Laboratory data

Si (298 K) was studied experimentally, and its Young's modulus equals 160 GPa.
As measured, SiC (ceramic, β, sintered) is found to have a Young's modulus of 410 GPa.
Fe (bulk reference value, conventional grain size) was studied experimentally, and its Young's modulus equals 211 GPa.
MoSi2 was studied experimentally, and its Young's modulus equals 440.47 GPa.